[experimental] Pt ((111) face): work function = 5.8 eV
[experimental] VC: work function = 3.8 eV
[experimental] Pd ((111) face): work function = 6 eV
[experimental] Rh (Richardson work function, not temperature-corrected): work function = 4.6 eV
[experimental] Ta (Im-3m, (111) face, bcc): work function = 4 eV
[experimental] Si (Fd-3m, diamond): work function = 4.5 eV
[experimental] Au ((111) face): work function = 5.3 eV
[experimental] Pt: work function = 5.5 eV
[experimental] Th (film): work function = 3.5 eV
[experimental] TiO2 (apparent, from Richardson plot, 1500 to 2000 K): work function = 3.9 eV
[experimental] Cr (clean surface in vacuum): work function = 4.5 eV
[experimental] Re: work function = 5 eV
[experimental] W (Richardson constant phi_0, extrapolated to 0 K): work function = 4.5 eV
[experimental] Sr (polycrystal, preferred literature value): work function = 2.8 eV
[experimental] Rh (polycrystal): work function = 4.8 eV
[experimental] In: work function = 3.8 eV
[experimental] TiO2 (effective work function, 2000 K): work function = 3.7 eV
[experimental] Cr2N (film, ion-plasma coating, glow-discharge cleaned): work function = 3.5 eV
[experimental] Cu (Fm-3m, (100) face, fcc): work function = 4.6 eV
[experimental] W ((110) face, true work function at 2300 K, 2300 K): work function = 5.2 eV
[experimental] Zn (P63/mmc, hcp): work function = 4.3 eV
[experimental] Ta: work function = 4.3 eV
[experimental] Ni (Fm-3m, fcc): work function = 5.2 eV
[experimental] In4Sn3O12 (film, 1e+21 carriers per cm³, crystalline film sputtered at room temperature, degenerate n-type): work function = 4.8 eV